Q: What formation enthalpy has been measured for Li0.12UO2.95 (298.15 K)?
A: -1255 kJ/mol.

Task: give the experimental result for NiO (bunsenite, 298 K).
Answer: formation enthalpy -239.3 kJ/mol

Task: give the experimental result for NH4I (298 K).
Answer: formation enthalpy -201.4 kJ/mol

Task: give the experimental result for Ca3Al2O6 (298 K).
Answer: formation enthalpy -3561 kJ/mol